{"formula": "Mo2N", "source": "measured", "Seebeck coefficient [μV/K]": 2.2}
{"formula": "YBa2Cu3O7 (approximate, along c, 300 K)", "source": "measured", "Seebeck coefficient [μV/K]": 10}
{"formula": "Cr (absolute, converted from Cr-constantan thermocouple data, 253 K)", "source": "measured", "Seebeck coefficient [μV/K]": 13}
{"formula": "Sb2Te3 (film, 1.4e+20 carriers per cm³, p-type, in film plane, nanocrystalline sputtered, 316 K)", "source": "measured", "Seebeck coefficient [μV/K]": 188}
{"formula": "Rh (773 K)", "source": "measured", "Seebeck coefficient [μV/K]": -0.3}
{"formula": "ZnO (film, 7.8e+19 carriers per cm³, Al-doped, n-type, on fused silica, carrier density at 300 K, 573 K)", "source": "measured", "Seebeck coefficient [μV/K]": -59}
{"formula": "Bi2S2.91Cl0.09 (Pnma, polycrystal, 2.2e+19 carriers per cm³, orthorhombic, n-type, textured, SPS-sintered, >90% dense, measured perpendicular to pressing direction, 298 K)", "source": "measured", "Seebeck coefficient [μV/K]": -113}
{"formula": "Tl (323 K)", "source": "measured", "Seebeck coefficient [μV/K]": 0.09}
{"formula": "W (1600 K)", "source": "measured", "Seebeck coefficient [μV/K]": 19}
{"formula": "Pt (absolute, approximate value, 273 K)", "source": "measured", "Seebeck coefficient [μV/K]": -4}
{"formula": "W (1500 K)", "source": "measured", "Seebeck coefficient [μV/K]": 21}
{"formula": "MoTe2 (P63/mmc, 2.6e+17 carriers per cm³, 2H, n-type, slightly Te-deficient, MoTe2-x with x 0.01-0.1, in the basal plane)", "source": "measured", "Seebeck coefficient [μV/K]": -422}